| Material | Eg (eV) |
|---|---|
| ZnCe6Si2S14 | 1.8 |
| UIr2Zn20 | 0 |